Values from experiment

As measured, Nb3Ir (Pm-3n, A15) is found to have a Debye temperature of 409 K.
Mn (I-43m, α, low-temperature limit, calorimetric) was studied experimentally, and its Debye temperature equals 476 K.
As measured, Ge (mostly from very low temperature heat capacity, calorimetric) is found to have a Debye temperature of 374 K.
As measured, Mo (Im-3m, bcc, low-temperature limit, calorimetric) is found to have a Debye temperature of 470 K.
As measured, Pb (fit to specific heat at temperatures near the Debye temperature, calorimetric) is found to have a Debye temperature of 90 K.
EuBa2Fe0.03Cu2.97O7 (powder, 57Fe on copper sites only, from recoil-free fraction, along c) was studied experimentally, and its Debye temperature equals 350 K.
As measured, C (amorphous, amorphous carbon, elastic) is found to have a Debye temperature of 338 K.
Sn (white) was studied experimentally, and its Debye temperature equals 160 K.
O2 (solid, for T near half the Debye temperature, calorimetric) was studied experimentally, and its Debye temperature equals 90 K.
As measured, Ga (orthorhombic, low-temperature limit (0 K), calorimetric) is found to have a Debye temperature of 322 K.
Cu (elastic) was studied experimentally, and its Debye temperature equals 344.4 K.
LiH (7Li isotope, low-temperature value, calorimetric) was studied experimentally, and its Debye temperature equals 1190 K.
W2C was studied experimentally, and its Debye temperature equals 330 K.
As measured, FeS2 (cubic, at T about half the Debye temperature, calorimetric) is found to have a Debye temperature of 630 K.
W (low-temperature value) was studied experimentally, and its Debye temperature equals 400 K.
As measured, Bi (moderate-temperature value) is found to have a Debye temperature of 120 K.
As measured, Hf (at T about half the Debye temperature, calorimetric) is found to have a Debye temperature of 195 K.
Sr8Zn8Ge38 (clathrate, calorimetric) was studied experimentally, and its Debye temperature equals 290 K.
As measured, KCl (from low-temperature heat capacity, calorimetric) is found to have a Debye temperature of 235 K.
As measured, LiBr (Fm-3m, NaCl structure, low-temperature limit, elastic, 0 K) is found to have a Debye temperature of 274 K.
As measured, V3Sn (Pm-3n, A15) is found to have a Debye temperature of 360 K.
As measured, Ti2GeC (211 MAX phase, calorimetric) is found to have a Debye temperature of 625 K.
As measured, Cd (elastic) is found to have a Debye temperature of 198 K.
LiF (low-temperature limit, near 0 K, calorimetric) was studied experimentally, and its Debye temperature equals 732 K.
Mo4O11 (η, calorimetric) was studied experimentally, and its Debye temperature equals 335 K.
NbN0.835 (prepared by powder nitridation, calorimetric) was studied experimentally, and its Debye temperature equals 331 K.
ZrV2 (calorimetric) was studied experimentally, and its Debye temperature equals 219 K.
As measured, C (Fd-3m, diamond, approximate, fit to specific heat, calorimetric) is found to have a Debye temperature of 1860 K.
Cr (Debye fit to heat capacity where Cv is about half the Dulong-Petit value, calorimetric) was studied experimentally, and its Debye temperature equals 460 K.
Fe2SiO4 (γ (spinel), mean from high-temperature heat capacity, 350-700 K, calorimetric, 350 to 700 K) was studied experimentally, and its Debye temperature equals 781 K.
TaC (Fm-3m, NaCl type, elastic) was studied experimentally, and its Debye temperature equals 572 K.
As measured, Nb (low temperature limit) is found to have a Debye temperature of 275 K.